Measured properties

NaCl (infrared window material) | experimental | refractive index 1.49
ThB2O5 (C2/m, at 589.3 nm, monoclinic, greatest principal value, 298 K) | experimental | refractive index 1.823
KAlSi3O8 (at 589 nm, orthoclase, mean refractive index) | experimental | refractive index 1.52
AgGaSe2 (I-42d, at 10000 nm, along c) | experimental | refractive index 2.5608